Laboratory data

- VS4 (monoclinic): density (experimental) 2.8 g/cm³
- W (specific gravity 60F/60F): density (experimental) 19.3 g/cm³
- Nd (293 K): density (experimental) 7.1 g/cm³
- SrCO3 (Pnma, strontianite, specific gravity of mineral): density (experimental) 3.7 g/cm³
- Rb4Cu8Ge3S12 (cubic, X-ray density): density (experimental) 3.594 g/cm³
- Ag2HgI4 (α (tetragonal)): density (experimental) 6.02 g/cm³
- RbGe (cubic): density (experimental) 3.63 g/cm³
- VC (cubic, theoretical (fully dense)): density (experimental) 5.71 g/cm³